Reported measurements

compound	bulk modulus (measured) [GPa]
Al (298 K)	77
CaF2 (fluorite, isothermal, 295.5 K)	82.48
KCoF3 (Pm-3m, cubic perovskite, adiabatic, from single-crystal elastic constants, 298 K)	77.3
CaCO3 (R-3c, calcite)	73.2
Mg (polycrystal, 298 K)	35
SrO (adiabatic)	91.2
NiO (bunsenite, periclase group, adiabatic, from compression data, Birch-Murnaghan fit)	195
HgSe	53.8